Nb2CS2 has no forbidden gap: it is a metal.

KC6 is metallic, so its forbidden gap is 0 eV.